Experiment gives ZnCr2O4 (spinel, collinear order) a Néel temperature of 12.5 K. Experiments find that UCo2Ge2 (I4/mmm, ThCr2Si2 type) has a Néel temperature of 175 K. Experiment gives ErMo6S8 (coexists with superconductivity) a Néel temperature of 0.2 K. Experiment gives Sr2CoMoO6 (I4/m, tetragonal double perovskite, stoichiometric) a Néel temperature of 37 K. Experiments find that (Mn0.73Ga0.27)2O3 (cubic, upper magnetic transition TN1) has a Néel temperature of 16 K. Experiment gives LaFe12B6 (R-3m, SrNi12B6 type) a Néel temperature of 35 K. Experiment gives UN (polycrystal, plasma-melted, about 800 ppm oxygen) a Néel temperature of 51.6 K. Experiments find that Li0.8Cr0.8Ni0.4O2 (R-3m, α-NaFeO2 type, from susceptibility curve) has a Néel temperature of 14 K. Experiment gives Na2FeAlF7 a Néel temperature of 19.1 K. Experiments find that Er2PdSi3 (P6/mmm, AlB2-derived hexagonal) has a Néel temperature of 7 K. Experiment gives UBi2 a Néel temperature of 183 K. Experiments find that CuBrSr2Nb3O10 (P4/mmm, helical order) has a Néel temperature of 7.5 K.